{"formula": "Ni (>99% pure)", "source": "measured", "melting point [°C]": 1454}
{"formula": "Al2Te3 (approximate)", "source": "measured", "melting point [°C]": 895}
{"formula": "CdF2", "source": "measured", "melting point [°C]": 1100}
{"formula": "Ca2V2O7 (incongruent)", "source": "measured", "melting point [°C]": 975}
{"formula": "CeGa2 (congruent)", "source": "measured", "melting point [°C]": 1460}
{"formula": "NaMgF3 (congruent)", "source": "measured", "melting point [°C]": 1023}
{"formula": "UBC (congruent)", "source": "measured", "melting point [°C]": 2144}
{"formula": "VSi2 (hexagonal)", "source": "measured", "melting point [°C]": 1700}
{"formula": "Mo (polycrystal, commercial wire)", "source": "measured", "melting point [°C]": 2600}
{"formula": "B5H9", "source": "measured", "melting point [°C]": -47}
{"formula": "Al", "source": "measured", "melting point [°C]": 665}
{"formula": "OsSi", "source": "measured", "melting point [°C]": 1730}
{"formula": "Cu3AsS4 (enargite)", "source": "measured", "melting point [°C]": 655}
{"formula": "MgCl2(H2O)6 (semi-congruent)", "source": "measured", "melting point [°C]": 115}
{"formula": "KBr (cubic)", "source": "measured", "melting point [°C]": 730}
{"formula": "NdTe", "source": "measured", "melting point [°C]": 2043}
{"formula": "Cr5Si3 (I4/mcm, D8m, W5Si3 type)", "source": "measured", "melting point [°C]": 1600}
{"formula": "K3AlF6", "source": "measured", "melting point [°C]": 985}
{"formula": "YAlO3 (Nd-doped)", "source": "measured", "melting point [°C]": 1875}
{"formula": "ZnCl2", "source": "measured", "melting point [°C]": 312}
{"formula": "Sb2O3 (Pccn, valentinite)", "source": "measured", "melting point [°C]": 655}
{"formula": "K2Cd2(SO4)3 (incongruent)", "source": "measured", "melting point [°C]": 763}
{"formula": "Ce3Ga2 (incongruent)", "source": "measured", "melting point [°C]": 850}
{"formula": "Ta (bcc)", "source": "measured", "melting point [°C]": 2980}
{"formula": "AlPO4", "source": "measured", "melting point [°C]": 1800}
{"formula": "Bi2Sr1.5Ca1.5Cu2O8 (incongruent, approximate, in oxygen)", "source": "measured", "melting point [°C]": 900}
{"formula": "PCl5 (sublimes at 160 C)", "source": "measured", "melting point [°C]": 166.8}
{"formula": "Ge2OCl6 (solidification point)", "source": "measured", "melting point [°C]": -60}
{"formula": "Cd2GeSe2Te2 (hexagonal, incongruent)", "source": "measured", "melting point [°C]": 647}
{"formula": "Gd2SiO5 (Ce-activated)", "source": "measured", "melting point [°C]": 1950}
{"formula": "Ag0.48Mg0.52 (Pm-3m, B2, solidus)", "source": "measured", "melting point [°C]": 815}
{"formula": "CsNH2", "source": "measured", "melting point [°C]": 261}